How wide is the band gap in LiMgBi? It's about 0.4 eV.

CeMg3 is a metallic conductor, and has no band gap.